The bandgap of silver orthothioantimonite (Ag₃SbS₃) is approximately 1.8 eV.

RuSb is metallic, so its bandgap is 0 eV.